Laboratory data

Task: give the experimental result for Ag3AsS3 (R3c, proustite).
Answer: density 5.49 g/cm³

Task: give the experimental result for FeSb2 (Pnnm, seinajokite, marcasite type).
Answer: density 8.27 g/cm³

Task: give the experimental result for SiC (solid density).
Answer: density 3.2 g/cm³

Task: give the experimental result for Pt0.970Au0.030.
Answer: density 21.4 g/cm³

Task: give the experimental result for ZnTe (cubic).
Answer: density 5.67 g/cm³

Q: What density has been measured for FeWO4 (ferberite)?
A: 7.5 g/cm³.

Q: What density has been measured for Li2TeO4 (P4122, tetragonal, distorted inverse spinel)?
A: 4.48 g/cm³.

Q: What density has been measured for CaCl2(H2O)6 (given as specific gravity)?
A: 1.68 g/cm³.

Task: give the experimental result for MoS2 (molybdenite).
Answer: density 5 g/cm³

Task: give the experimental result for WS2 (tungstenite, 283 K).
Answer: density 7.5 g/cm³

Task: give the experimental result for Li (175 K).
Answer: density 0.55 g/cm³

Q: What density has been measured for CuFeS2 (I-42d, chalcopyrite)?
A: 4.28 g/cm³.

Task: give the experimental result for AlN (ceramic, 99.8% purity).
Answer: density 3.26 g/cm³

Q: What density has been measured for K2SnO3(H2O)3 (trigonal)?
A: 3.197 g/cm³.

Q: What density has been measured for Ni3Al (ordered face centered cubic)?
A: 7.5 g/cm³.

Task: give the experimental result for FeAsSe (P21/c, arsenopyrite type, 298 K).
Answer: density 7.24 g/cm³

Q: What density has been measured for Ca (given as relative density)?
A: 1.54 g/cm³.

Q: What density has been measured for InPO4(H2O)2 (β, monoclinic, calculated from X-ray cell)?
A: 3.294 g/cm³.

Q: What density has been measured for ZrF4?
A: 4.66 g/cm³.

Task: give the experimental result for La (α, hcp).
Answer: density 6.19 g/cm³

Q: What density has been measured for SrI2 (Eu2+-doped)?
A: 4.6 g/cm³.

Task: give the experimental result for FeTeO3(OH)(H2O) (P21/c, sonoraite, calculated from X-ray cell).
Answer: density 4.179 g/cm³

Q: What density has been measured for Cr3C2?
A: 6.66 g/cm³.

Q: What density has been measured for Fe3(SO4)4(H2O)14 (P-1, roemerite, directly measured density)?
A: 2.18 g/cm³.

Q: What density has been measured for BaO2(H2O2)2 (γ)?
A: 3.651 g/cm³.

Task: give the experimental result for SN (P21/c, polymeric (SN)x, X-ray density).
Answer: density 2.3 g/cm³

Task: give the experimental result for Mn (beta, 293 K).
Answer: density 7.29 g/cm³

Q: What density has been measured for Ti (one of several solid forms)?
A: 4.51 g/cm³.

Task: give the experimental result for Mg (polycrystal, extruded, melt deposited, >99.9% purity, 0.05% porosity).
Answer: density 1.7395 g/cm³

Task: give the experimental result for KMg3AlSi3O10(OH)2 (phlogopite, 298 K).
Answer: density 2.788 g/cm³

Task: give the experimental result for CaAl2Si4O12(H2O)6 (chabazite, printed as specific gravity).
Answer: density 2.1 g/cm³

Q: What density has been measured for FeLa2S4 (monoclinic superstructure, X-ray density)?
A: 4.98 g/cm³.